- Ca3Al2As4: unit cell (experimental) a = 12.86 Å, b = 10.05 Å, c = 6.57 Å
- ThFeAsN (P4/nmm, ZrCuSiAs type): unit cell (experimental) a = 4.037 Å, c = 8.526 Å
- LuAuSn (F-43m, MgAgAs type): unit cell (experimental) a = 6.565 Å
- BaHg (Pm-3m, CsCl type): unit cell (experimental) a = 4.133 Å
- PbFe(AsO4)(OH) (gabrielsonite): unit cell (experimental) a = 7.86 Å, b = 5.98 Å, c = 8.62 Å
- GdAl3 (P63/mmc, SnNi3 type): unit cell (experimental) a = 6.308 Å, c = 4.589 Å
- SmNiIn (P-62m, Fe2P type): unit cell (experimental) a = 7.503 Å, c = 3.88 Å
- ThIn3 (Pm-3m, L1_2): unit cell (experimental) a = 4.694 Å
- NaFePO4: unit cell (experimental) a = 10.406 Å, b = 6.219 Å, c = 4.947 Å
- HgBa2CuO4 (P4/mmm, Hg-1201): unit cell (experimental) a = 3.883 Å
- WO3 (P4/nmm, tetragonal, above 700 °C): unit cell (experimental) a = 5.25 Å, c = 3.915 Å
- LaFePO: unit cell (experimental) a = 3.96 Å, c = 8.51 Å
- EuVO4 (I41/amd, zircon): unit cell (experimental) a = 7.237 Å, c = 6.367 Å
- Ca3Al2(SiO4)3 (Ia-3d, grossular (garnet)): unit cell (experimental) a = 11.867 Å
- ZnS (P63mc, wurtzite, 300 K): unit cell (experimental) a = 3.823 Å
- PbF2 (Fm-3m, β, fluorite, 298 K): unit cell (experimental) a = 5.946 Å
- UO3 (Pm-3m, δ, ReO3 type): unit cell (experimental) a = 4.15 Å
- TaSe2 (R-3m, powder, CdCl2 type): unit cell (experimental) a = 3.446 Å, c = 19.101 Å
- Tl5.6As15S25.3 (imhofite): unit cell (experimental) a = 8.755 Å, b = 24.425 Å, c = 5.739 Å
- Mn5C2 (monoclinic): unit cell (experimental) a = 5.086 Å, b = 4.578 Å, c = 11.66 Å
- AgBiS2 (Fm-3m, halite, high-temperature form, 298 K): unit cell (experimental) a = 5.648 Å
- Sm0.06Ta0.18W0.82O3 (orthorhombic perovskite): unit cell (experimental) a = 5.326 Å, b = 5.38 Å, c = 3.785 Å
- CoPS (pyrite-type derivative, tetragonal, 298 K): unit cell (experimental) c = 5.43 Å
- ZnO: unit cell (experimental) a = 3.25 Å, c = 5.21 Å
- U (powder, α, graphically interpolated between measured temperatures, 293 K): unit cell (experimental) a = 2.853 Å, b = 5.867 Å, c = 4.955 Å
- Zn2Co3TeO8 (spinel type): unit cell (experimental) a = 8.548 Å
- Tm5Ir4Si10 (P4/mbm, Sc5Co4Si10 type): unit cell (experimental) a = 12.52 Å, c = 4.195 Å
- DyS (Fm-3m, NaCl type): unit cell (experimental) a = 5.49 Å
- HoBa2Cu3O7 (nominal O7): unit cell (experimental) b = 3.888 Å
- GeSe (orthorhombic): unit cell (experimental) a = 4.388 Å, b = 10.825 Å, c = 3.833 Å
- VP1.7 (synthesised at 35-55 kbar): unit cell (experimental) a = 6.324 Å, c = 7.267 Å
- ThCo5 (P6/mmm, Zn5Ca type): unit cell (experimental) c = 4.04 Å